Experimental results

Researchers measured V (300 K) and found that its heat capacity is 24.93 J/(mol K).
Researchers measured HgO (montroydite (red), 298 K) and found that its heat capacity is 44.06 J/(mol K).
When Cr (bcc, 293 K) is measured, the heat capacity is 24 J/(mol K).
When Se (gray, 298 K) is measured, the heat capacity is 25.4 J/(mol K).
Researchers measured Pt (mean over the range, 293 to 373 K) and found that its heat capacity is 26.1 J/(mol K).
When Ti (293 K) is measured, the heat capacity is 26 J/(mol K).
Researchers measured TiO1.01 (298 K) and found that its heat capacity is 42.29 J/(mol K).
When Ta (bcc, 293 K) is measured, the heat capacity is 25 J/(mol K).
Researchers measured Ta (bcc, 298 K) and found that its heat capacity is 25.3 J/(mol K).
When Be2SiO4 (R-3, phenakite, 298 K) is measured, the heat capacity is 95.8 J/(mol K).
When Zn (mean value, about room temperature to 100 C) is measured, the heat capacity is 25.7 J/(mol K).
When Ti0.94O0.06 (298 K) is measured, the heat capacity is 25 J/(mol K).
Researchers measured Gd (298.15 K) and found that its heat capacity is 36.4 J/(mol K).
When Si (mean over the range, 273 to 373 K) is measured, the heat capacity is 19.1 J/(mol K).
Researchers measured AuMg (mean over 17-100 C, 290 to 373 K) and found that its heat capacity is 49.8 J/(mol K).
Researchers measured H2O (ice, 273 K) and found that its heat capacity is 34.8 J/(mol K).